[measured] Mg0.10Zn0.90O (film, wurtzite, direct, MOCVD film on sapphire, transmittance): optical gap = 3.58 eV
[measured] In2O3 (film, direct allowed, 90 nm thick, annealed at 400 C, Tauc plot): optical gap = 3.63 eV
[measured] In2O3 (film, direct allowed, 90 nm thick, annealed at 200 C, Tauc plot): optical gap = 3.74 eV
[measured] FeSi2 (Cmce, β, direct, optical measurements): optical gap = 0.87 eV